Measured properties

[experimental] TiN (Fm-3m, rock-salt (B1)): superconducting temperature = 5.6 K
[experimental] Bi2Sr2Ca2Cu3O10 (oxygen content 10+x): superconducting temperature = 110 K
[experimental] IrCr3: superconducting temperature = 0.45 K
[experimental] BTa (Cmcm, B_f): superconducting temperature = 4 K
[experimental] Tl (α, hexagonal): superconducting temperature = 2.4 K
[experimental] Ge2Y (I41/amd, Cc (tetragonal)): superconducting temperature = 3.8 K
[experimental] Zr: superconducting temperature = 0.52 K
[experimental] Ba0.6K0.4BiO3: superconducting temperature = 25 K
[experimental] V3Ga (Pm-3n, A15): superconducting temperature = 14.6 K
[experimental] Ti3Sb (Pm-3n, A15, highest reported, composition may deviate from 3:1): superconducting temperature = 5.8 K
[experimental] BiZr3: superconducting temperature = 2.8 K
[experimental] CeCu2Si2 (tetragonal): superconducting temperature = 0.65 K
[experimental] Pb (Fm-3m, fcc): superconducting temperature = 7.23 K
[experimental] Nb (bcc): superconducting temperature = 9.25 K
[experimental] V3Al (Pm-3n, A15): superconducting temperature = 13 K
[experimental] Mo3Si: superconducting temperature = 1.7 K